composition, source, density [g/cm³]
"KScO2 (R-3m, powder, α-NaFeO2 type)", lab-measured, 3.46
"AuSn (specific gravity of alloy at this composition, 287.8 K)", lab-measured, 11.833